Laboratory data

When Cu (3p, Fermi level reference, for Cu) is measured, the core-level binding energy is 75.1 eV.

When FeS2 (film, 2p3/2, component in mixed corrosion film on steel, for S) is measured, the core-level binding energy is 162.99 eV.

Researchers measured MoS2 (film, 2p3/2 (lower line of 2p doublet), sputtered coating with surface oxidation, for S) and found that its core-level binding energy is 162 eV.

When Mo (M2 edge (3p1/2), for Mo) is measured, the core-level binding energy is 411.6 eV.

Researchers measured SiO2 (1s, C 1s = 285.0 eV reference, for O) and found that its core-level binding energy is 532.8 eV.

When K2Ru(NO)Cl5 (3p, charging-corrected, relative to vacuum, for K) is measured, the core-level binding energy is 19.9 eV.

Researchers measured MoS2 (film, 3d5/2, sputtered film, C 1s at 284.8 eV, for Mo, 298 K) and found that its core-level binding energy is 229 eV.

Researchers measured Cu2ZnSnS4 (2p3/2, for Zn) and found that its core-level binding energy is 1021.8 eV.

Researchers measured LiBr (3d, for Br) and found that its core-level binding energy is 69.2 eV.

Researchers measured Cd (3p1/2, for Cd) and found that its core-level binding energy is 651 eV.

Researchers measured Mn (2p3/2, for Mn) and found that its core-level binding energy is 638.6 eV.

When Al2O3 (Al 2p, for Al) is measured, the core-level binding energy is 74 eV.

When La0.5Sr0.5Fe0.8Cr0.2O3 (ceramic, Sr 3d5/2, lowest-energy component from curve fit, oxygen-deficient (3-delta), for Sr) is measured, the core-level binding energy is 131.6 eV.

When K (2p1/2, relative to Fermi level, for K) is measured, the core-level binding energy is 297.3 eV.

Researchers measured La0.50Sr0.50CrO3 (1s, C 1s at 284.8 eV, for O) and found that its core-level binding energy is 530.2 eV.

When Mo0.8Re0.2S2 (4f7/2, Re2-Re cluster, for Re) is measured, the core-level binding energy is 41.8 eV.

Researchers measured Ga (3d5/2, for Ga) and found that its core-level binding energy is 19 eV.

When LiI (3p3/2, for I) is measured, the core-level binding energy is 874.8 eV.

Researchers measured PrOCl (Cl 2p main peak, before sputtering, C 1s at 284.6 eV, for Cl) and found that its core-level binding energy is 198.7 eV.

When Rh2O3 (Rh 3d5/2, for Rh) is measured, the core-level binding energy is 308.7 eV.

When Cu (2p3/2, relative to Fermi level, for Cu) is measured, the core-level binding energy is 932.53 eV.

Researchers measured Mg2Ni (2p, relative to Fermi level, for Mg) and found that its core-level binding energy is 49.2 eV.

When K3Cr(CN)6 (2s, for Cr) is measured, the core-level binding energy is 697 eV.

When NiSiO3 (2p3/2, for Ni) is measured, the core-level binding energy is 856.9 eV.